## Si (electron irradiated, for vacancy-oxygen complex (A-centre))
Measured results
defect level below the conduction band: 0.16 eV

## GaAs0.7P0.3 (donor, for S, 77 K)
Measured results
defect level below the conduction band: 0.06 eV

## Si (donor (0/+), interstitial, for V)
Measured results
defect level below the conduction band: 0.45 eV

## SiC (P63mc, 6H, donor, thermal emission activation energy, N-doped crystal, tentative identification, for V)
Measured results
defect level below the conduction band: 1.53 eV

## Si (gamma-irradiated n-type, for divacancy)
Measured results
defect level below the conduction band: 0.23 eV

## Ge ((2-/-) transition, n-type, irradiated, for vacancy-Sb complex)
Measured results
defect level below the conduction band: 0.377 eV

## Si0.96Ge0.04 (film, apparent activation energy, strained n-type layer, alpha irradiated, for P-vacancy pair)
Measured results
defect level below the conduction band: 0.44 eV

## GaAs (Cr2+ to Cr3+ transition, Cr2+ initial state, below Gamma-point band edge, for Cr, 2 K)
Measured results
defect level below the conduction band: 0.8 eV

## Si (donor, deeper level, shifts lower with longer anneal, for oxygen thermal donor)
Measured results
defect level below the conduction band: 0.13 eV

## Si (for Os)
Measured results
defect level below the conduction band: 0.18 eV

## Lu3Al5O12 (3+ ground state, optical photoionization threshold, for Ce, 298 K)
Measured results
defect level below the conduction band: 4.5 eV

## Si (quenched, float zone, for Pt)
Measured results
defect level below the conduction band: 0.22 eV

## GaN (for Mg-related defect)
Measured results
defect level below the conduction band: 0.355 eV

## Si (for phosphorus-vacancy complex)
Measured results
defect level below the conduction band: 0.46 eV

## GaN (film, tentatively C interstitial along threading dislocations, MBE, for C)
Measured results
defect level below the conduction band: 1.35 eV

## Si (neutron-irradiated n-type, electron trap, tentative assignment, for divacancy)
Measured results
defect level below the conduction band: 0.45 eV

## ZnS (Eu 2+/3+ level, thermal ionisation energy, for Eu)
Measured results
defect level below the conduction band: 2.25 eV

## GaAs (deep donor, for O)
Measured results
defect level below the conduction band: 0.83 eV

## Si (electron trap, quenched, for Pt)
Measured results
defect level below the conduction band: 0.3 eV

## Si (gamma-irradiated n-type, for divacancy)
Measured results
defect level below the conduction band: 0.21 eV

## Si (-/0 transition, for B interstitial)
Measured results
defect level below the conduction band: 0.45 eV

## Ge (acceptor, second level, Au-/Au2-, substitutional, for Au, 77 K)
Measured results
defect level below the conduction band: 0.2 eV

## NaCl (optical photoionisation threshold of F' centre, leaving F centre plus free electron, for F' centre (halogen vacancy with two electrons))
Measured results
defect level below the conduction band: 1.2 eV

## Si (dominant recombination level in n-type, for Au)
Measured results
defect level below the conduction band: 0.54 eV